Researchers measured Pt and found that its heat capacity is 25.87 J/(mol K).

When Zr (α, 300 K) is measured, the heat capacity is 25.2 J/(mol K).

Researchers measured Se (α-monoclinic, smoothed, scaled to DSC value near 300 K, 298.2 K) and found that its heat capacity is 25.5 J/(mol K).

When Mg2SiO4 (Pnma, forsterite, 298 K) is measured, the heat capacity is 118.49 J/(mol K).

Researchers measured Cu (fcc, 298 K) and found that its heat capacity is 24.44 J/(mol K).

When Se (298.15 K) is measured, the heat capacity is 25.38 J/(mol K).

When Mg2Al4Si5O18 (cordierite, 298 K) is measured, the heat capacity is 426 J/(mol K).

When CaSO4(H2O)0.5 (hemihydrate, 298 K) is measured, the heat capacity is 118 J/(mol K).